Reported measurements

In the laboratory, HgBa2Ca2Cu3O8 (perovskite layers) shows a superconducting temperature of 133 K.
In the laboratory, La1.8Sr0.2CuO4 (film, K2NiF4 type, onset, epitaxial sputtered film on SrTiO3(100), annealed in air at 900 C, nominal target composition) shows a superconducting temperature of 34 K.